Reported measurements

composition	bond length (measured) [Å]
CaCu3Mn4O12 (Im-3, cubic perovskite-like, for Cu-O)	1.94